Values from experiment

[experimental] CoAsS (cobaltite): unit cell = a = 5.592 Å, b = 5.587 Å, c = 5.567 Å
[experimental] Bi2O3 (δ, cubic, 1023 K): unit cell = a = 5.665 Å
[experimental] Ga3Cs3P12O36 (Pa-3): unit cell = a = 14.374 Å
[experimental] Cs3Bi (Fm-3m, BiF3 type): unit cell = a = 9.31 Å
[experimental] Al2O3 (γ, cF56): unit cell = a = 7.86 Å
[experimental] K2Na4Y2(Si8O19)2(H2O)10 (monteregianite-(Y), P2_1/n setting): unit cell = a = 9.512 Å, b = 23.956 Å, c = 9.617 Å
[experimental] BaIrO3 (I4/mcm, 3C tetragonal perovskite, synthesised at 25 GPa): unit cell = a = 5.704 Å, c = 8.093 Å
[experimental] Ca9SrCO3(PO4)6 (P63/m, H5_7 type): unit cell = c = 6.9 Å
[experimental] Bi3Se4 (R-3m, rhombohedral, related to tetradymite, hexagonal axes): unit cell = a = 4.23 Å, c = 40.5 Å
[experimental] Ba2MnF6 (I4/mmm, tetragonal, Bi2NbO5F type, quenched from 10 kbar and 700 C): unit cell = a = 4.148 Å, c = 16.791 Å
[experimental] Na3Sr3GaP4 (hexagonal): unit cell = a = 9.373 Å, c = 7.371 Å
[experimental] MgCo2O4 (Fd-3m, spinel): unit cell = a = 8.123 Å